As measured, TbMn2O5 (ellipsometry) is found to have an optical gap of 1.7 eV.

SiC (amorphous, film, LPCVD at 650 C, unintentionally n-type, Tauc plot) was studied experimentally, and its optical gap equals 3.5 eV.